Ne (solid) by measurement -> heat of fusion 0.33 kJ/mol